Table 8. Energy gap of some solids
Material	$E_g$ (eV)
PdTl2	0
HgTlS2	1.28